Laboratory data

## Na2VB3P2O12(OH)(H2O)2.92 (cubic)
Experimental results
unit cell: a = 20.101 Å

## YBa2(Cu0.983Fe0.017)3O7 (orthorhombic, oxygen content 7-delta)
Experimental results
unit cell: a = 3.878 Å, b = 3.84 Å, c = 11.69 Å

## Sr(Co0.5W0.5)O3 (tetragonal perovskite)
Experimental results
unit cell: a = 7.89 Å, c = 7.98 Å

## TiSi2 (C54)
Experimental results
unit cell: a = 8.235 Å

## NdFe7.14Co2.86SiC0.5 (I41/amd, BaCd11 type)
Experimental results
unit cell: a = 10.04 Å, c = 6.498 Å

## KCoO2 (powder, α, tetragonal)
Experimental results
unit cell: a = 3.797 Å, c = 7.87 Å

## CeSF (P4/nmm, powder, PbFCl type)
Experimental results
unit cell: c = 6.92 Å

## Tb0.35Dy0.45Er0.2Co2 (Fd-3m, MgCu2 type)
Experimental results
unit cell: a = 7.188 Å

## MnTa2O6 (columbite type)
Experimental results
unit cell: a = 14.416 Å, b = 5.76 Å, c = 5.092 Å

## LaCoO3 (R-3c, perovskite)
Experimental results
unit cell: a = 5.445 Å, c = 13.093 Å

## La1.84Sr0.16CuO4 (I4/mmm)
Experimental results
unit cell: a = 3.799 Å, c = 13.312 Å

## CuFe2O4 (H1_1 type, tetragonal)
Experimental results
unit cell: a = 5.86 Å, c = 8.7 Å

## UInAu2 (Heusler-type ordered CsCl-type, cubic, doubled Heusler-type cell, 300 K)
Experimental results
unit cell: a = 6.969 Å

## Ba8.02Ga16.34Sn29.15Sb0.51 (I-43m, type-VIII clathrate, 300 K)
Experimental results
unit cell: a = 11.569 Å

## C (diamond, experimental reference value)
Experimental results
unit cell: a = 3.57 Å

## Fe2O3 (γ (maghemite), cubic inverse spinel)
Experimental results
unit cell: a = 8.35 Å

## Sr2Co2O5 (brownmillerite, average cell over microdomains, disordered chains)
Experimental results
unit cell: a = 5.464 Å, b = 15.649 Å, c = 5.567 Å

## Li0.12Na0.88Ta0.25Nb0.75O3 (R3c, ceramic, rhombohedral R3c, initial ceramic, coexisting with P21ma phase)
Experimental results
unit cell: a = 5.47 Å, c = 13.72 Å

## CaSO4(H2O)2 (gypsum)
Experimental results
unit cell: a = 5.679 Å, b = 15.202 Å, c = 6.522 Å

## BaNb4O6 (P4/mmm)
Experimental results
unit cell: a = 4.182 Å, c = 8.213 Å

## NH4Cd(PO3)3 (P-6c2, powder, benitoite type)
Experimental results
unit cell: a = 6.879 Å, c = 10.233 Å

## Au3In (TiCu3 type, orthorhombic)
Experimental results
unit cell: a = 5.85 Å

## Mn5Ge3 (P63/mcm, powder, D8_8 type, 298 K)
Experimental results
unit cell: a = 7.206 Å, c = 5.04 Å

## MgNi2 (P63/mmc, C36)
Experimental results
unit cell: a = 4.82 Å, c = 15.86 Å

## TlEuS2 (R-3m, alpha-NaFeO2 type)
Experimental results
unit cell: a = 4.12 Å, c = 22.34 Å

## Mg5Fe3SbO12 (Fd-3m, polycrystal, spinel)
Experimental results
unit cell: a = 8.477 Å

## RbAlSiO4
Experimental results
unit cell: a = 9.23 Å, b = 5.34 Å, c = 8.74 Å

## Ce2O3 (P-3m1, La2O3 type)
Experimental results
unit cell: a = 3.889 Å, c = 6.054 Å

## Li0.3La0.567TiO3 (P4/nbm, powder, tetragonal perovskite, P4/nbm, slowly cooled sample, 298 K)
Experimental results
unit cell: a = 5.482 Å, c = 7.747 Å

## Ga2TiO5 (pseudobrookite, Cmcm setting, 793 K)
Experimental results
unit cell: a = 3.613 Å, b = 9.861 Å, c = 10.102 Å

## Mg2Tb (P63/mmc, MgZn2 type, about 32 at.% Tb)
Experimental results
unit cell: a = 6.042 Å, c = 9.776 Å

## Pb4(SO4)(CO3)2(OH)2 (P3, susannite)
Experimental results
unit cell: a = 9.072 Å, c = 11.57 Å